Measured properties

compound	Curie-Weiss temperature (experimental) [K]
MgAl0.8Mn1.2O4 (cubic spinel)	-196